Experimental results

Measurements on Ti0.3153Al0.6847 (P4/mmm, L1_0) yield a unit cell of a = 3.957 Å, c = 4.097 Å.

By experiment, one obtains for Ta5Si3 (T2, tetragonal) a unit cell of c = 11.864 Å.

Measurements on MnUSe3 (orthorhombic) yield a unit cell of a = 3.929 Å, b = 12.771 Å, c = 9.194 Å.

Measurements on TaSe2 (P63/mmc, 4Hb) yield a unit cell of a = 3.458 Å.

By experiment, one obtains for CoTlPO4 (tridymite-like, monoclinic) a unit cell of a = 8.965 Å, b = 5.495 Å, c = 8.775 Å.

Measurements on PbAl3(PO4)2(OH)5(H2O) (R-3m, plumbogummite) yield a unit cell of a = 7.039 Å, c = 16.761 Å.

By experiment, one obtains for MoB (I41/amd, B_g (MoB type)) a unit cell of a = 3.103 Å, c = 16.95 Å.

Measurements on InGdS3 (α) yield a unit cell of b = 20.26 Å, c = 3.87 Å.